[experimental] Rh2O3 (corundum type, for Rh-O): bond length = 2 Å
[experimental] KCl (Fm-3m, NaCl structure, half the experimental lattice constant, for K-Cl): bond length = 3.1 Å
[experimental] BaCrO3 (P63/mmc, 6H, average, for Ba-O): bond length = 2.8 Å
[experimental] HgPo (Fm-3m, NaCl type (B1), for Hg-Po): bond length = 3.1 Å